Experimental results

compound	unit cell (experimental)
ScBe5 (P6/mmm, CaCu5 type)	a = 4.55 Å, c = 3.5 Å
MgMn4(Fe0.5Al0.5)4Zn4(PO4)8(OH)4(H2O)20 (ferraioloite, 298 K)	a = 25.32 Å, b = 6.34 Å, c = 15.27 Å
YbBa2Cu3O7 (ceramic, orthorhombic 1-2-3, oxygen content 7-delta)	a = 3.81 Å, b = 3.88 Å, c = 11.66 Å
Pu2S3 (I-43d, Th3P4 type)	a = 8.45 Å